compound & method & Young's modulus [GPa] \\
\hline
C (amorphous, film, tetrahedral amorphous carbon (ta-C), sp3-rich single-layer film, 320 nm thick) & experiment & 393.7 \\
Si (in-plane, (111) wafer) & experiment & 168.9 \\
Nd & experiment & 38.65 \\
C (amorphous, glassy carbon, density 1.5 g/cm3, 293 K) & experiment & 20 \\
Ti0.66Nb0.34 (annealed 24 h at 900 C, water quenched, 298 K) & experiment & 75 \\
MgO (along [111], 298 K) & experiment & 336 \\
Cu0.706Zn0.294 (polycrystal, annealed 70-30 brass) & experiment & 110 \\
SiC (film, polycrystalline, (110)-texture columnar grains) & experiment & 349 \\
Ru (P63/mmc, hcp) & experiment & 475.79 \\
Ti (polycrystal, rapidly solidified powder, hot pressed and forged, 298 K) & experiment & 90 \\
Cu (fcc, along [110]) & experiment & 131 \\
Fe (polycrystal, isotropic, texture-free) & experiment & 210 \\